[measured] Eu (298 K): heat capacity = 26.8 J/(mol K)
[measured] Os (mean over 0-100 °C, 273 to 373 K): heat capacity = 24.7 J/(mol K)